{"formula": "LaB6 (300 K)", "source": "measured", "elastic constant C12 [GPa]": 18.2}
{"formula": "LiBr (Fm-3m, NaCl structure, adiabatic, 298 K)", "source": "measured", "elastic constant C12 [GPa]": 18.7}